Bi12TiO20 (at 514 nm, r231 (r41), 298 K) by measurement -> Pockels coefficient 5.75 pm/V
ZnGeP2 (I-42d, at 3390 nm, r63, unclamped, 298 K) by measurement -> Pockels coefficient -0.8 pm/V
LiNbO3 (r51 = r42, clamped) by measurement -> Pockels coefficient 28 pm/V
GaP (at 560 nm, r41, unclamped) by measurement -> Pockels coefficient 1.07 pm/V
ZnS (F-43m, at 400 nm, zincblende, r41, unclamped) by measurement -> Pockels coefficient 1.2 pm/V
LiNbO3 (at 633 nm, trigonal, r13) by measurement -> Pockels coefficient 8.6 pm/V
GaAs (F-43m, at 3390 nm, zincblende, r41, unclamped, printed without sign) by measurement -> Pockels coefficient 1.24 pm/V
LiNbO3 (at 633 nm, rc, unclamped) by measurement -> Pockels coefficient 18 pm/V
K0.475Na0.475Li0.05Nb0.95Bi0.05O3 (ceramic, effective linear coefficient r_c, poled, hot-pressed, 298 K) by measurement -> Pockels coefficient 121 pm/V
LiNbO3 (at 633 nm, r22 (r222), unclamped, 0.25 mol% In-doped congruent, 298 K) by measurement -> Pockels coefficient 5.4 pm/V
LiNbO3 (at 3390 nm, effective rc = r33-(n1/n3)^3 r13, unclamped) by measurement -> Pockels coefficient 16 pm/V
KH2PO4 (at 633 nm, r63) by measurement -> Pockels coefficient 10.6 pm/V
K2Mn2(SO4)3 (r41, unclamped, at 453-642 nm) by measurement -> Pockels coefficient 2 pm/V
KH2PO4 (KDP, r41) by measurement -> Pockels coefficient 8.6 pm/V
Pb3MgNb2O9 (at 630 nm, field-induced orthorhombic mm2, r23, linearised, bias above 4 kV/cm along [011], 298 K) by measurement -> Pockels coefficient 3.8 pm/V
ZnS (at 600 nm, β, r41) by measurement -> Pockels coefficient 2.1 pm/V
LiNbO3 (at 633 nm, r13, adiabatic, about 10 kHz) by measurement -> Pockels coefficient 9.6 pm/V
NH4H2PO4 (at 633 nm, r63, unclamped) by measurement -> Pockels coefficient 8.3 pm/V
CdTe (at 10600 nm, cubic (-43m), r41) by measurement -> Pockels coefficient 6.8 pm/V
LiTaO3 (at 633 nm, r13, 1 MHz to 1 THz) by measurement -> Pockels coefficient 8 pm/V
CdS (at 1150 nm, hexagonal 6mm, r13, unclamped, relative sign not shown) by measurement -> Pockels coefficient 3.1 pm/V
NH4H2PO4 (at 633 nm, tetragonal, r41, unclamped) by measurement -> Pockels coefficient 23.41 pm/V
ZnS (cubic) by measurement -> Pockels coefficient 2 pm/V
BaTiO3 (at 546 nm, r51, unclamped) by measurement -> Pockels coefficient 1640 pm/V
HIO3 (α, r63, unclamped) by measurement -> Pockels coefficient 6 pm/V
LiNbO3 (at 633 nm, r22, 1 MHz to 1 THz) by measurement -> Pockels coefficient 3.4 pm/V
BaTiO3 (at 632.8 nm, tetragonal 4mm, r13, clamped) by measurement -> Pockels coefficient 8 pm/V
NaClO3 (at 589 nm, r41, unclamped) by measurement -> Pockels coefficient 0.4 pm/V
LiNbO3 (at 633 nm, r22 (r222), unclamped, 0.12 mol% In-doped congruent, 298 K) by measurement -> Pockels coefficient 6.2 pm/V
Bi12SiO20 (I23, sillenite, r41) by measurement -> Pockels coefficient 5 pm/V
CdS (at 589 nm, hexagonal (6mm), effective rc, unclamped) by measurement -> Pockels coefficient 4 pm/V
LiNbO3 (at 633 nm, r22 unclamped, absolute value, congruent, doped 2.5 mol% ZrO2, 298 K) by measurement -> Pockels coefficient 6 pm/V